Measured properties

Nb (sublimation energy) by measurement -> cohesive energy 7.59 eV per atom
Cs (enthalpy of atomisation at 298 K, 298 K) by measurement -> cohesive energy 0.80961 eV per atom
TiN (Fm-3m, NaCl type) by measurement -> cohesive energy 6.6 eV per atom
I (standard atomisation enthalpy at 298 K, 298 K) by measurement -> cohesive energy 1.11 eV per atom
HfO2 (atomization enthalpy at 298 K, from measured heats, 298 K) by measurement -> cohesive energy 7.98 eV per atom
Cl (solid) by measurement -> cohesive energy 1.4 eV per atom
Sb (experimental) by measurement -> cohesive energy 2.75 eV per atom
Ne (solid, approximate value) by measurement -> cohesive energy 0.02 eV per atom
As by measurement -> cohesive energy 3 eV per atom
Ag (sublimation enthalpy) by measurement -> cohesive energy 2.94 eV per atom
Li (standard enthalpy of sublimation) by measurement -> cohesive energy 1.646 eV per atom
O (solid, atomization enthalpy at 0 K, 0 K) by measurement -> cohesive energy 2.6 eV per atom
Na (heat of vaporization at room temperature, 298 K) by measurement -> cohesive energy 1.13 eV per atom
ZrN (cubic, atomization energy from thermochemical data at 298 K, 298 K) by measurement -> cohesive energy 7.51 eV per atom
HgTe by measurement -> cohesive energy 1.64 eV per atom
Y2O3 by measurement -> cohesive energy 7.257 eV per atom